trivanadium pentoxide (V3O5)
Bandgap: 0.62 eV

Ca2GdSbO6
Bandgap: 4.7 eV